[measured] C (Fd-3m, diamond, gem-quality, 173 K): linear thermal expansion coefficient = 0.4 10⁻⁶/K
[measured] Bi1.8Dy0.2Ru2O7 (powder, pyrochlore, 300 to 1100 K): linear thermal expansion coefficient = 12 10⁻⁶/K
[measured] Pb: linear thermal expansion coefficient = 29.4 10⁻⁶/K
[measured] BaZrO3 (perovskite, 293 to 1273 K): linear thermal expansion coefficient = 8.1 10⁻⁶/K
[measured] Al2O3 (R-3c, sapphire, 60° orientation, along 60° to c, 293 to 323 K): linear thermal expansion coefficient = 5.8 10⁻⁶/K
[measured] TiB2 (298 K): linear thermal expansion coefficient = 5 10⁻⁶/K
[measured] LiAlSiO4 (hexagonal β-eucryptite, along c): linear thermal expansion coefficient = -17.6 10⁻⁶/K
[measured] CaO (600 K): linear thermal expansion coefficient = 12.78 10⁻⁶/K
[measured] C (polycrystal, diamond, CVD, high optical quality, 473 K): linear thermal expansion coefficient = 2 10⁻⁶/K
[measured] Pb (99.94+% Pb, 298 K): linear thermal expansion coefficient = 29.3 10⁻⁶/K
[measured] Nb (100 K): linear thermal expansion coefficient = 5.2 10⁻⁶/K
[measured] Zr3Al3C5 (ceramic): linear thermal expansion coefficient = 7.7 10⁻⁶/K
[measured] Mn (α, 800 K): linear thermal expansion coefficient = 32.2 10⁻⁶/K
[measured] Sn (body-centered tetragonal): linear thermal expansion coefficient = 22.5 10⁻⁶/K
[measured] BaB2O4 (β, at 273 or 293 K, along c): linear thermal expansion coefficient = 36 10⁻⁶/K
[measured] Al2O3 (polycrystal, average of many reported values, 300 to 1588 K): linear thermal expansion coefficient = 9.4 10⁻⁶/K